Table 9. Band gap of some solids
Material	$E_g$ (eV)
CuGaS2	2.43
CuI	3.0